Values from experiment

Task: give the experimental result for CdSiAs2 (in the basal plane).
Answer: electronic permittivity 11.6